Measured properties

Fe2N (ζ) | measured | unit cell a = 4.83 Å, b = 5.52 Å, c = 4.43 Å